Experimental results

- PrN (cubic): density (measured) 7.5 g/cm³
- Rb2KPdF6 (I4/mmm, tetragonal, 298 K): density (measured) 4.1 g/cm³
- MgCl2 (R-3m, chloromagnesite, specific gravity): density (measured) 2.3 g/cm³
- MnO(OH) (groutite, calculated from X-ray cell): density (measured) 4.2 g/cm³